Reported measurements

SrSn2.05Pb0.95 (P63/mmc, PuAl3 type) by measurement -> unit cell a = 6.97 Å, c = 16.755 Å
Y0.95Tb0.05Ta0.9Nb0.1O4 (powder, M' monoclinic) by measurement -> unit cell a = 5.301 Å, b = 5.45 Å, c = 5.112 Å
CdS (F-43m, film, cubic (zincblende), chemical bath deposited on ITO, annealed in H2+N2 at 400 C) by measurement -> unit cell a = 5.802 Å
Al2U (cF24) by measurement -> unit cell a = 7.82 Å